Experimental results

composition & method & linear thermal expansion coefficient [10⁻⁶/K] \\
\hline
MgAl2O4 (Fd-3m, spinel, 298 to 1273 K) & experiment & 7.9 \\
ZrO2 (monoclinic, along c, 1237 K) & experiment & 12.8 \\
Cd (in the basal plane, 253 to 293 K) & experiment & 19.1 \\
SiC (ceramic, α, sintered) & experiment & 4.8 \\